Measured properties

formula	linear thermal expansion coefficient (experimental) [10⁻⁶/K]
Au (annealed, 273 to 373 K)	14.7
CrN (9.9% porosity, 1123 to 1313 K)	7.5